The band gap is 0.3 eV for As, 1.0 eV for CdAs2, 2.5 eV for AsSBr and 0 eV for AsPd5.